Measured properties

Experiment gives K2Ca2Mg(SO4)4(H2O)2 (polyhalite, triclinic F-centred cell) a unit cell of a = 11.68 Å, b = 16.33 Å, c = 7.6 Å.
Experiments find that Mo0.15Si0.25V0.60 (Pm-3n, A15) has a unit cell of a = 4.758 Å.